Pb2V2Se2O11 is a semiconductor. Its band gap is 2.39 eV.

Vanadium(IV) carbide has a band gap of 0 eV. It is a metal.